AgLu(MoO₄)₂
Band gap: 3.08 eV

LuMo₆Se₈
Band gap: 0 eV